ZnO (bulk) by measurement -> piezoelectric coefficient e31 -0.57 C/m²
CdSe (P63mc, wurtzite) by measurement -> piezoelectric coefficient e31 -0.13 C/m²
BeO (hexagonal) by measurement -> piezoelectric coefficient e31 -0.051 C/m²
BaTiO3 (tetragonal 4mm) by measurement -> piezoelectric coefficient e31 -2.65 C/m²
PbYb0.3Nb0.3Ti0.4O3 (film, perovskite, effective thin-film e31,f, (001) epitaxial film) by measurement -> piezoelectric coefficient e31 -9 C/m²
Pb(Zr0.54Ti0.46)O3 (ceramic, poled, 298 K) by measurement -> piezoelectric coefficient e31 -1.86 C/m²
(Pb0.855Nd0.11)(Ti0.94Mn0.02In0.04)O3 (ceramic, poled, derived from measured d and compliances, 298 K) by measurement -> piezoelectric coefficient e31 1.8 C/m²
BaTiO3 (tetragonal 4mm) by measurement -> piezoelectric coefficient e31 -2.74 C/m²
Sr0.5Ba0.5Nb2O6 by measurement -> piezoelectric coefficient e31 -0.78 C/m²
LiNbO3 by measurement -> piezoelectric coefficient e31 0.53 C/m²
Ba0.917Ca0.083TiO3 (ceramic, poled; 95 wt% BaTiO3, 5 wt% CaTiO3, 298 K) by measurement -> piezoelectric coefficient e31 -3.1 C/m²
Bi0.475Na0.4425K0.025Li0.0075Ba0.05TiO3 (ceramic, poled) by measurement -> piezoelectric coefficient e31 -3.91 C/m²